- SiO2 (at 4000 nm, quartz, along c, 295 K): refractive index (measured) 1.5
- RbTiOAsO4 (Pna21, at 1064 nm, orthorhombic, middle principal value): refractive index (measured) 1.8
- As2S3 (amorphous, at 1060 nm): refractive index (measured) 2.4
- GaSb (near the band-gap wavelength): refractive index (measured) 3.8
- NH4Fe(SO4)2(H2O)12 (at 486 nm, cubic phase I): refractive index (measured) 1.5
- ZnO (at 587.56 nm, in the basal plane): refractive index (measured) 2
- TiO2 (P42/mnm, film, rutile, cathodic arc deposited with bias, 298 K): refractive index (measured) 2.7
- Ca2PO4Cl (at 589 nm, middle principal value): refractive index (measured) 1.7